Measured properties

composition	Néel temperature (lab-measured) [K]
CaCu3Ti4O12 (Im-3, perovskite-like)	27